Values from experiment

When Al2SiO5 (Pnma, sillimanite, specific gravity of mineral) is measured, the density is 3.24 g/cm³. When Fe0.241Co0.254Ni0.458Mo0.047 (nominal composition) is measured, the density is 8.66 g/cm³.